Researchers measured NiSi2 (film, metal layer sintered on polysilicon, 300 K) and found that its resistivity is 50 μΩ cm.
When Cu0.756Au0.244 (alloy, composition converted from wt%, 100 K) is measured, the resistivity is 9.9 μΩ cm.
When NbGe2 is measured, the resistivity is 53 μΩ cm.
Researchers measured Mg (isotropic average of hexagonal crystal, 273 K) and found that its resistivity is 3.9 μΩ cm.
When Ti2AlN (residual resistivity ratio 2.8, 300 K) is measured, the resistivity is 34 μΩ cm.
Researchers measured UN (298 K) and found that its resistivity is 162 μΩ cm.
When Cu is measured, the resistivity is 1.8 μΩ cm.
When Cu0.53Ni0.45Fe0.02 (300 K) is measured, the resistivity is 44 μΩ cm.